Laboratory data

- NiGe (MnP type): unit cell (measured) a = 5.81 Å, b = 5.38 Å, c = 3.427 Å
- GaF3(H2O)3 (R-3m): unit cell (measured) a = 9.366 Å, c = 4.73 Å
- Sr3Mn2O6 (P4/mbm, Ruddlesden-Popper n=2): unit cell (measured) a = 10.868 Å, c = 20.205 Å
- (ZrO2)0.9(Sc2O3)0.1 (Fm-3m, cubic fluorite-type): unit cell (measured) a = 5.085 Å
- Pd2MnSn (Fm-3m, L2_1): unit cell (measured) a = 6.383 Å
- MgCr2O4 (spinel type): unit cell (measured) a = 8.333 Å
- PbSe (cubic): unit cell (measured) a = 6.14 Å
- IrGe4 (hexagonal): unit cell (measured) a = 6.211 Å, c = 7.77 Å
- AuSn (P63/mmc, NiAs type, 298 K): unit cell (measured) a = 4.322 Å, c = 5.523 Å
- Cs3UF7 (Fm-3m, cubic): unit cell (measured) a = 9.9 Å
- PdH0.03 (fcc, alpha hydride): unit cell (measured) a = 3.894 Å
- SnO2: unit cell (measured) a = 4.74 Å